composition	Curie temperature (measured) [K]
Ni2Mn1.398In0.602 (polycrystal, austenite, austenite phase, transforms to martensite on cooling)	321
YFe0.8Al0.2O3 (weak ferromagnet (canted antiferromagnet))	496
SrFe12O19	749
Ni50.9Mn23.4Ga25.7	387
La0.875Sr0.125MnO3 (approximate)	180
La(Fe0.9Si0.1)13B0.5 (Fm-3c, NaZn13 type)	207
Cu(NH4)2Br4(H2O)2	1.828
La0.7Sr0.3Mn0.8Ti0.2O3	150.1
La0.75Ca0.25MnO3 (film, 16O isotope)	231.3
GdGa0.7Cu0.3	190
Tb0.1Ho0.9	22
Dy (α')	89
CdCr2S4 (Fd-3m, spinel)	84.5
Mn(Mn(CN)6)	48.7
TbFe0.8Ni0.2O2.8F0.2	640
Mn3Ga (tetragonal, high-temperature magnetic transition)	779
Ca2FeMoO6 (monoclinic double perovskite)	365
UAs0.92Se0.08	184
Dy0.6Ho0.4Al2 (in 19 kOe field)	61
Fe0.072Pd0.928 (hydrogen-free)	168
Dy (P63/mmc, hcp, helical to ferromagnetic transition)	87
Cd0.8Mn0.2GeP2	320
Pd0.9709Mn0.0291	7.71
La0.67Sr0.33MnO3 (perovskite, approximate, stated for x = 0.3-0.4)	370